Values from experiment

| composition | bond length [Å], measured |
|---|---|
| Ti (to 6 neighbours in same close-packed layer, for Ti-Ti, 298 K) | 3 |
| ThO2 (Fm-3m, fluorite type, for Th-O) | 2.4 |
| Xe2AuF17 (average over the AuF6 octahedron, for Au-F) | 1.9 |
| CsBr3 (shorter of two unequal bonds, for Br-Br) | 2.4 |
| VC (NaCl type, for V-C) | 2.1 |
| GeUO4 (for U-O) | 2.4 |
| UIr2Si2 (P4/nmm, CaBe2Ge2 type, shorter of two U-Ir distances, for U-Ir) | 3.1 |
| CsCl (Pm-3m, CsCl type, 8-coordinated Cs, for Cs-Cl, 298 K) | 3.6 |